| compound | melting point [°C], lab-measured |
|---|---|
| Tl2S | 448.5 |
| Gd2SiO5 (P21/c, monoclinic P21/c) | 1950 |
| Tm2O3 | 2390 |
| K2Cr2O7 (β) | 398 |
| MgFe2O4 (magnesioferrite, approximate value, natural mineral) | 1780 |
| NaBrO3 (P213, FeSi type) | 381 |
| YbBr3 (R-3, FeCl3 type) | 954 |
| Cs3O (hexagonal) | 165 |